As measured, MgDy6Ge2S14 (hexagonal) is found to have a unit cell of a = 9.77 Å, c = 5.77 Å.

Sr2B11O16(OH)5(H2O) (p-veatchite) was studied experimentally, and its unit cell equals a = 6.72 Å, b = 20.81 Å, c = 6.64 Å.

Cs2NaNdCl6 (I4/m, tetragonal distorted elpasolite, pseudocubic face-centred cell, 10 K) was studied experimentally, and its unit cell equals a = 10.76 Å, c = 10.9 Å.

VOOH (montroseite) was studied experimentally, and its unit cell equals a = 4.54 Å, b = 9.97 Å, c = 3.03 Å.

Pb5(AsO4)3Cl (clinomimetite, monoclinic, c-unique setting) was studied experimentally, and its unit cell equals a = 10.19 Å, b = 20.37 Å, c = 7.46 Å.

As measured, CoTe2 (P-3m1, CdI2 type (C6)) is found to have a unit cell of a = 3.79 Å, c = 5.41 Å.

Lu2CoGe2 (Sc2CoSi2 type, monoclinic, unique axis c, gamma 117.31 deg) was studied experimentally, and its unit cell equals a = 10.23 Å, b = 10.05 Å, c = 4.11 Å.

As measured, NaO2 (Pa-3, β, pyrite type) is found to have a unit cell of a = 5.49 Å.

ZrO2 (monoclinic) was studied experimentally, and its unit cell equals b = 5.22 Å.

As measured, YNi4B (P6/mmm, 298 K) is found to have a unit cell of c = 6.94 Å.

As measured, Rb2(VO)(P2O7) is found to have a unit cell of a = 7.1 Å, b = 9.17 Å, c = 12.8 Å.

EuBa2Cu3O7 (orthorhombic) was studied experimentally, and its unit cell equals a = 3.84 Å, b = 3.9 Å, c = 11.7 Å.

Dy (P63/mmc, hcp) was studied experimentally, and its unit cell equals a = 3.59 Å, c = 5.65 Å.

KHg2 (orthorhombic) was studied experimentally, and its unit cell equals a = 8.1 Å, b = 5.16 Å, c = 8.77 Å.

As measured, Mg2P2O7 (α) is found to have a unit cell of a = 6.98 Å, b = 8.29 Å, c = 9.07 Å.

Y5S7 (monoclinic) was studied experimentally, and its unit cell equals a = 12.77 Å, b = 3.8 Å, c = 11.54 Å.

As measured, YBa2Cu3O6.9 (orthorhombic) is found to have a unit cell of a = 3.82 Å, b = 3.89 Å, c = 11.68 Å.

As measured, AgNbO3 (P4/mbm, tetragonal P4/mbm, 733 K) is found to have a unit cell of a = 5.58 Å, c = 3.96 Å.

UBe13 (cubic) was studied experimentally, and its unit cell equals a = 10.25 Å.

NiO (Fm-3m, rock salt, 299 K) was studied experimentally, and its unit cell equals a = 4.18 Å.

As measured, Na2GeO3 (orthorhombic) is found to have a unit cell of a = 6.22 Å, b = 10.88 Å, c = 4.93 Å.

PtSb (NiAs type) was studied experimentally, and its unit cell equals a = 4.13 Å, c = 5.48 Å.

As measured, Mn2Sb (P4/nmm, Cu2Sb type) is found to have a unit cell of a = 4.09 Å, c = 6.57 Å.

Mg3Hg (P63/mmc, DO18) was studied experimentally, and its unit cell equals a = 4.87 Å, c = 8.65 Å.

Mg2Ge (Fm-3m, CaF2 type) was studied experimentally, and its unit cell equals a = 6.36 Å.

Pa2O5 (face-centred cubic) was studied experimentally, and its unit cell equals a = 5.45 Å.

As measured, PdSb2 (cP12) is found to have a unit cell of a = 6.46 Å.

AgHg was studied experimentally, and its unit cell equals a = 3 Å, c = 4.86 Å.

Cu3Pt14Zn83 (powder, Ni4Zn22 type, cubic) was studied experimentally, and its unit cell equals a = 9.09 Å.

NH4Cu4S3 (P4/mmm) was studied experimentally, and its unit cell equals a = 3.91 Å, c = 9.45 Å.

Tb0.8Dy0.2Al2 was studied experimentally, and its unit cell equals a = 7.86 Å.

AgTlPbAs2S5 (hatchite, triclinic) was studied experimentally, and its unit cell equals c = 8.06 Å.